{"formula": "Tl8.0Sn2.0Te6 (tetragonal)", "source": "experimental", "unit cell": "a = 8.838 Å, c = 13.053 Å"}
{"formula": "Gd2Co7 (R-3m, β, Gd2Co7 type)", "source": "experimental", "unit cell": "a = 5.022 Å, c = 36.24 Å"}
{"formula": "GdGaO3 (orthorhombic perovskite-like)", "source": "experimental", "unit cell": "a = 5.322 Å, b = 5.537 Å, c = 7.606 Å"}
{"formula": "PbSnS2 (teallite, germanium sulfide type)", "source": "experimental", "unit cell": "a = 4.266 Å, b = 11.419 Å, c = 4.09 Å"}
{"formula": "Sc6Co8Al15 (Fm-3m, Th6Mn23 type)", "source": "experimental", "unit cell": "a = 12.09 Å"}
{"formula": "FePd3 (Pm-3m, powder, AuCu3 type, partially ordered, 12% Pd on Fe sites, 296 K)", "source": "experimental", "unit cell": "a = 3.854 Å"}
{"formula": "Mg3Sb2 (hexagonal)", "source": "experimental", "unit cell": "a = 4.582 Å, c = 7.244 Å"}
{"formula": "HoB4 (tetragonal)", "source": "experimental", "unit cell": "a = 7.086 Å, c = 4.008 Å"}